Values from experiment

When SiO2 (α-tridymite (hexagonal, high-temperature), at the transition temperature) is measured, the density is 2.2 g/cm³.